Q: What shear modulus has been measured for Ru?
A: 172.7 GPa.

Task: give the experimental result for SiO2 (C2/c, coesite, isotropic aggregate, 298 K).
Answer: shear modulus 61.6 GPa

Task: give the experimental result for Mn.
Answer: shear modulus 76.5 GPa

Task: give the experimental result for Ge (polycrystal, isotropic aggregate, averaged from measured single-crystal elastic constants, 300 K).
Answer: shear modulus 54.5 GPa

Q: What shear modulus has been measured for Ho (hexagonal)?
A: 26.3 GPa.

Task: give the experimental result for Mg (polycrystal, average value, also for its alloys).
Answer: shear modulus 16.6 GPa

Task: give the experimental result for Al.
Answer: shear modulus 24.9 GPa

Task: give the experimental result for Ti (polycrystal, commercially typical pure metal).
Answer: shear modulus 40 GPa

Q: What shear modulus has been measured for Al2SiO4F2 (topaz, T13, axes 1 and 3, along ac)?
A: 132.7 GPa.

Q: What shear modulus has been measured for Si (relaxed, resolved on {111}<110> slip system)?
A: 57.9 GPa.

Task: give the experimental result for ZrC (Fm-3m, rock-salt (B1), sample density 6.118 g/cm3, not fully dense, 298 K).
Answer: shear modulus 124 GPa

Q: What shear modulus has been measured for SiC (α)?
A: 171 GPa.

Q: What shear modulus has been measured for Mg (hexagonal, in the basal plane)?
A: 16.76 GPa.

Q: What shear modulus has been measured for BeO?
A: 163 GPa.

Task: give the experimental result for Fe0.92O (Fm-3m, rock salt, Hill average from single-crystal constants, 298 K).
Answer: shear modulus 46.1 GPa

Q: What shear modulus has been measured for Pt (Fm-3m, fcc)?
A: 63.7 GPa.

Task: give the experimental result for SiC (ceramic, 99.99% purity).
Answer: shear modulus 181 GPa

Q: What shear modulus has been measured for Al2SiO5 (sillimanite, Reuss average from single-crystal constants)?
A: 87.8 GPa.

Task: give the experimental result for Mg2SiO4 (Fd-3m, spinel, Voigt-Reuss-Hill average, 298 K).
Answer: shear modulus 119 GPa

Q: What shear modulus has been measured for MgO (derived from single-crystal compliances, along [100], 298 K)?
A: 154.6 GPa.

Q: What shear modulus has been measured for C (Fd-3m, film, diamond, nanocrystalline film, 3-20 nm grains)?
A: 384 GPa.

Q: What shear modulus has been measured for Yb (fcc)?
A: 9.9 GPa.

Q: What shear modulus has been measured for Al2SiO5 (kyanite, 298 K)?
A: 96.6 GPa.

Task: give the experimental result for Mg2SiO4 (Pnma, olivine, Hill average of single-crystal constants, 298 K).
Answer: shear modulus 81.2 GPa